AlCu (η2) | measured | unit cell a = 12.07 Å, b = 4.11 Å, c = 6.91 Å
CuGaCrO4 (Fd-3m, spinel) | measured | unit cell a = 8.3 Å
MgO (Fm-3m, B1) | measured | unit cell a = 4.21 Å
Cs2(AuCl2)(AuCl4) (I4/mmm, powder, tetragonal distorted perovskite) | measured | unit cell a = 7.5 Å, c = 10.88 Å
Au3Ho3Sb4 (I-43d, Au3Y3Sb4 type) | measured | unit cell a = 9.79 Å
Mn (gamma, face-centred tetragonal cell) | measured | unit cell a = 3.77 Å
FePO4 (heterosite) | measured | unit cell a = 4.79 Å, b = 9.82 Å, c = 5.82 Å
Fe5Si3 (P63/mcm, Mn5Si3 type) | measured | unit cell a = 6.76 Å, c = 4.72 Å
NiMn3O7(H2O)3 (ernienickelite) | measured | unit cell a = 7.51 Å, c = 20.52 Å
Ir (fcc) | measured | unit cell a = 3.84 Å
CaCuF4 (I4/mcm, KBrF4 type) | measured | unit cell a = 5.38 Å, c = 10.32 Å
BN (hexagonal) | measured | unit cell a = 2.51 Å
CdTe (F-43m, zincblende, 300 K) | measured | unit cell a = 6.48 Å
TbTe3 (NdTe3 type) | measured | unit cell a = 4.31 Å, b = 25.52 Å, c = 4.31 Å
ZnGa2S4 (I-4, defect chalcopyrite, structure uncertain, 298 K) | measured | unit cell a = 5.27 Å, c = 10.44 Å
Yb2S3 (hexagonal) | measured | unit cell a = 6.78 Å, c = 18.29 Å
Ti3Pd5 (P4/mmm, tetragonal tP8) | measured | unit cell a = 3.26 Å, c = 11.44 Å
Cu2FePbSe4 (orthorhombic) | measured | unit cell a = 7.68 Å, b = 6.69 Å, c = 6.36 Å
TbMn2 (Fd-3m, MgCu2 type (C15)) | measured | unit cell a = 7.65 Å
NH4Br (Pm-3m, CsCl type, below 411 K) | measured | unit cell a = 4.06 Å
RbH2AsO4 (tetragonal, 298 K) | measured | unit cell a = 7.79 Å, c = 7.47 Å
K2Cr2O7 (triclinic cell) | measured | unit cell a = 13.37 Å, b = 7.38 Å, c = 7.45 Å
CdNH4P3O9 (benitoite type) | measured | unit cell a = 6.87 Å, c = 10.23 Å
AcOCl (tetragonal) | measured | unit cell a = 4.25 Å, c = 7.08 Å
PbFe8O13 (hexagonal) | measured | unit cell a = 6.62 Å, c = 10.19 Å
Dy (hexagonal) | measured | unit cell a = 3.59 Å
Al2O(SiO4) (sillimanite) | measured | unit cell a = 7.48 Å, b = 7.67 Å, c = 5.77 Å
Cu3AsS4 (luzonite) | measured | unit cell a = 5.33 Å
K3BAs2 (monoclinic) | measured | unit cell a = 9.61 Å
Pr3Fe27.5Ti1.5 (Nd3(Fe,Ti)29 type) | measured | unit cell a = 10.64 Å, b = 8.63 Å, c = 9.76 Å
Pd0.9798C0.0202 (carbon in solid solution) | measured | unit cell a = 3.9 Å
Mo1.03Nb1.03S3 (monoclinic, Mo2.06S3 type, 298 K) | measured | unit cell a = 6.12 Å, b = 3.29 Å, c = 8.69 Å